Experimental results

formula, source, formation enthalpy [kJ/mol]
"NaAlSi3O8 (high albite (analbite), 298 K)", experimental, -3910
"AsS (realgar (β), 298 K)", experimental, -30.9
"EuO (cubic, 298 K)", experimental, -589.9
FeWO4 (298 K), experimental, -1184
Al2O3, experimental, -1643
"OsSe2 (cubic, 298 K)", experimental, -120.1
PuH2 (298 K), experimental, -172
TiSb, experimental, -140.6
Nd2S3 (298 K), experimental, -1154.8
"S (β (monoclinic), relative to rhombic sulfur, 298 K)", experimental, 0.33
"Ca4Al2(SO4)(OH)12(H2O)6 (AFm, 298 K)", experimental, -8758.6
"CuP2 (CuP2 type, from red phosphorus)", experimental, -83.7
"MnTe (P63/mmc, NiAs type)", experimental, -111.3
PbO2 (298 K), experimental, -277
H2SeO4 (298 K), experimental, -538
HgCl2 (298 K), experimental, -223.4
NaCl, experimental, -409.8
Rh3S4 (298 K), experimental, -357.7
MgSO3(H2O)6 (298 K), experimental, -2817.5
"MnSO4(H2O) (monoclinic, 298 K)", experimental, -1375
Sb2O3, experimental, -688.3
Al2Se3 (298 K), experimental, -542.7
"CsClO4 (rhomb, 298 K)", experimental, -437.2
"CaSO4(H2O)2 (gypsum, 298 K)", experimental, -2020
"CaH2 (Pnma, 298.15 K)", experimental, -177
"B (amorphous, 298 K)", experimental, 3.8
"TiH2 (extrapolated from earlier experimental results, 298 K)", experimental, -144.35
NbC (298 K), experimental, -140.45
TmI3 (298 K), experimental, -602
LaH2.76, experimental, -231.5
VN (298 K), experimental, -217.5
MnSi, experimental, -60.2